Sn (along c, 273 K) by measurement -> linear thermal expansion coefficient 28 10⁻⁶/K
Al2O3 (ruby, Cr-doped laser rod material) by measurement -> linear thermal expansion coefficient 5.8 10⁻⁶/K
U (α, along c, 273 to 373 K) by measurement -> linear thermal expansion coefficient 18 10⁻⁶/K
Be17Ta2 (provisional recommended values, ±10%, 700 K) by measurement -> linear thermal expansion coefficient 14 10⁻⁶/K
Mg (293 to 573 K) by measurement -> linear thermal expansion coefficient 26 10⁻⁶/K
KI (Fm-3m, 300 K) by measurement -> linear thermal expansion coefficient 40 10⁻⁶/K
BN (cubic, 298 K) by measurement -> linear thermal expansion coefficient 1.1 10⁻⁶/K
NH4H2PO4 (tetragonal paraelectric, along a, 293 K) by measurement -> linear thermal expansion coefficient 30 10⁻⁶/K
Ni (293 to 1273 K) by measurement -> linear thermal expansion coefficient 18 10⁻⁶/K
V (373 to 1273 K) by measurement -> linear thermal expansion coefficient 11 10⁻⁶/K
CaSiO3 (α, mean, 298 to 973 K) by measurement -> linear thermal expansion coefficient 11 10⁻⁶/K
GaN (along a, 294 K) by measurement -> linear thermal expansion coefficient 3.1 10⁻⁶/K